compound & method & transition pressure [GPa] \\
\hline
SiC (F-43m, zincblende (B3, 3C), to rock-salt (B1)) & experiment & 100 \\
CaF2 (Fm-3m, fluorite) & experiment & 9.2 \\
Ba (P63/mmc, Ba-II, hcp, to Ba-III, tetragonal) & experiment & 12.3 \\
NH4NO3 (III, to phase II, 338 K) & experiment & 0.0785 \\
ThSb (Fm-3m, NaCl type, to CsCl type (coordination 6 to 8)) & experiment & 9 \\
NH4HSO4 (IV, to V, 451.5 K) & experiment & 0.59 \\
S (to metallic phase, 298 K) & experiment & 90 \\
CaCO3 (CaCO3-III, to CaCO3-VI, approximate, 298 K) & experiment & 15 \\